When CdS is measured, the zone-centre LO phonon is 38 meV.
When ZnO (Cu-doped) is measured, the zone-centre LO phonon is 72 meV.
Researchers measured GaSb (heavily doped p-n junction, 4.2 K) and found that its zone-centre LO phonon is 29 meV.
When Ga0.472In0.528As (film, undoped LPE layer, 2 K) is measured, the zone-centre LO phonon is 32 meV.
When Si is measured, the zone-centre LO phonon is 64 meV.
When GaN (approximate value) is measured, the zone-centre LO phonon is 90 meV.
When GaAs (bulk) is measured, the zone-centre LO phonon is 37 meV.